Laboratory data

By experiment, one obtains for Mg a transverse speed of sound of 3.15 km/s.